Researchers measured Mg2SiO4 (olivine, for O, along [010]) and found that its diffusion prefactor D0 is 0.0035 cm²/s. When InAs (for Ge) is measured, the diffusion prefactor D0 is 3.74e-06 cm²/s. When Cu0.795Sn0.205 (polycrystal, δ, for Sn, 713 to 848 K) is measured, the diffusion prefactor D0 is 2400 cm²/s. Researchers measured Fe0.9907Cr0.0093 (polycrystal, for Cr, 1223 to 1473 K) and found that its diffusion prefactor D0 is 1.3 cm²/s. Researchers measured CuFeS2 (chalcopyrite, natural mineral, Tintic, from two temperatures, for Ag) and found that its diffusion prefactor D0 is 0.00086 cm²/s. Researchers measured Fe (α, dilute solution, for H, 523 to 873 K) and found that its diffusion prefactor D0 is 0.0015 cm²/s. Researchers measured Si (diamond, diffusivity of the doubly negative vacancy itself, not self-diffusion, for vacancy, 70.5 to 87.2 K) and found that its diffusion prefactor D0 is 0.004 cm²/s. When Tl (polycrystal, β, for Tl, 513 to 573 K) is measured, the diffusion prefactor D0 is 0.42 cm²/s. When Pd (for Pd) is measured, the diffusion prefactor D0 is 0.21 cm²/s. Researchers measured Zr0.48Nb0.52C0.9 (for Nb, 2500 to 3100 K) and found that its diffusion prefactor D0 is 51 cm²/s. When Si (amorphous, film, glow-discharge hydrogenated a-Si:H, uncertain by factor 10, for H) is measured, the diffusion prefactor D0 is 0.001 cm²/s. Researchers measured Sn (I41/amd, β, for Sn, in the basal plane, 433 to 499 K) and found that its diffusion prefactor D0 is 10.7 cm²/s. When Fe (for H) is measured, the diffusion prefactor D0 is 0.001 cm²/s. When CsCl (for Cs, 553 to 733 K) is measured, the diffusion prefactor D0 is 24 cm²/s. When Fe (Im-3m, α, bcc, interstitial diffusion, for C) is measured, the diffusion prefactor D0 is 0.02 cm²/s. Researchers measured Ta (below -75 C, dilute H, for H) and found that its diffusion prefactor D0 is 2e-06 cm²/s. Researchers measured C (P63/mmc, graphite, for C) and found that its diffusion prefactor D0 is 0.91 cm²/s. When Si (for O, 973 to 1433 K) is measured, the diffusion prefactor D0 is 0.14 cm²/s. Researchers measured Ta (for Al, 1750 to 2050 K) and found that its diffusion prefactor D0 is 1.5 cm²/s. When Ni (polycrystal, for Pu, 1298 to 1398 K) is measured, the diffusion prefactor D0 is 0.5 cm²/s. Researchers measured Nb0.05Ti0.95 (polycrystal, for Nb, 1123 to 1573 K) and found that its diffusion prefactor D0 is 0.00012 cm²/s. Researchers measured Si (for O) and found that its diffusion prefactor D0 is 0.23 cm²/s. When TiO2 (P42/mnm, rutile, for Ti, along c, 1470 to 1783 K) is measured, the diffusion prefactor D0 is 0.046 cm²/s. When Ti (low-energy term of two listed, for Cr, 1223 to 1873 K) is measured, the diffusion prefactor D0 is 0.005 cm²/s.